Reported measurements

As measured, Zr (for Zr) is found to have a vacancy migration energy of 0.8 eV.
Pt (Fm-3m, fcc) was studied experimentally, and its vacancy migration energy equals 1.43 eV.
LiF (for F, 773 to 1073 K) was studied experimentally, and its vacancy migration energy equals 1 eV.
MgO (activation energy of vacancy mobility, for Mg) was studied experimentally, and its vacancy migration energy equals 2.13 eV.
CsI (for I) was studied experimentally, and its vacancy migration energy equals 0.287 eV.
Au (zone-refined) was studied experimentally, and its vacancy migration energy equals 0.84 eV.
As measured, NaCl (approximate, anion vacancy migration enthalpy, for Cl) is found to have a vacancy migration energy of 0.86 eV.
As measured, KCl (cation vacancy, for K) is found to have a vacancy migration energy of 0.85 eV.
As measured, Cu is found to have a vacancy migration energy of 0.72 eV.
MgO (periclase, for Mg) was studied experimentally, and its vacancy migration energy equals 2.28 eV.
NaCl (anion vacancy; diffusion activation energy minus half Schottky energy, for Cl) was studied experimentally, and its vacancy migration energy equals 1.3 eV.
Mg was studied experimentally, and its vacancy migration energy equals 0.5 eV.
C (Fd-3m, diamond, nitrogen-containing type I diamond, for C) was studied experimentally, and its vacancy migration energy equals 2.3 eV.